Measured properties

Researchers measured BaTiO3 (tetragonal, single-domain, constant stress (free), along c, 298 K) and found that its static permittivity is 168.
Researchers measured Sb2S3 (in the basal plane, 320 K) and found that its static permittivity is 22.
When Y2BaZnO5 (ceramic, at 10 GHz) is measured, the static permittivity is 15.4.
When Ca2B6O11(H2O)5 (colemanite, tensor component 33, at 1 kHz, along c, 293 K) is measured, the static permittivity is 25.